By experiment, one obtains for Cu0.706Zn0.294 (brass, 70 Cu 30 Zn by weight, 293 K) a thermal conductivity of 112 W/(m K).
By experiment, one obtains for Pt (polycrystal, annealed, 296 K) a thermal conductivity of 70 W/(m K).
Measurements on Bi2S3 (polycrystal, approximate, spark plasma sintered, 200-300 nm grains, 96.8% dense, 298 K) yield a thermal conductivity of 0.74 W/(m K).
Measurements on Al2O3 (ceramic, 99.6% alumina substrate) yield a thermal conductivity of 26 W/(m K).
Measurements on SiO2 (amorphous, 298 K) yield a thermal conductivity of 1.3 W/(m K).
By experiment, one obtains for Al (EC (electrical conductor) grade, 293 K) a thermal conductivity of 243 W/(m K).
By experiment, one obtains for Au (293 K) a thermal conductivity of 297.2 W/(m K).
By experiment, one obtains for BeO (ceramic, hot pressed, bulk density 2.97 g/cm3, 422 K) a thermal conductivity of 159 W/(m K).
By experiment, one obtains for Pb (73 K) a thermal conductivity of 40.705 W/(m K).
By experiment, one obtains for Na (173 K) a thermal conductivity of 155 W/(m K).
By experiment, one obtains for TiO2 (311 K) a thermal conductivity of 9.62 W/(m K).
By experiment, one obtains for MgAl2O4 (ceramic, dense-sintered, 473 K) a thermal conductivity of 12.6 W/(m K).
By experiment, one obtains for Hg (solid, 223 K) a thermal conductivity of 27.912 W/(m K).
Measurements on ZnGeAs2 (298 K) yield a thermal conductivity of 6.7 W/(m K).
Measurements on Ba8Ga15.7Zn0.07Sn30.3 (clathrate-VIII, 298 K) yield a thermal conductivity of 0.75 W/(m K).
By experiment, one obtains for TiB2 (ceramic, hot pressed) a thermal conductivity of 75 W/(m K).
Measurements on Si (298 K) yield a thermal conductivity of 149.6 W/(m K).
By experiment, one obtains for Pb (373 K) a thermal conductivity of 33.5 W/(m K).
Measurements on Al (99.75% pure, 273 K) yield a thermal conductivity of 230 W/(m K).
By experiment, one obtains for BAs (F-43m, zincblende, isotopically pure 10B, highest of many spots, 298 K) a thermal conductivity of 1260 W/(m K).
Measurements on Si3N4 (ceramic, engineering ceramic, density 3275 kg/m3, 298 K) yield a thermal conductivity of 16 W/(m K).
Measurements on Rh (polycrystal, 173.2 K) yield a thermal conductivity of 156 W/(m K).
Measurements on BeO (refractory material, 1473.2 K) yield a thermal conductivity of 22 W/(m K).
Measurements on Ni (99.2% pure, 673.15 K) yield a thermal conductivity of 52.335 W/(m K).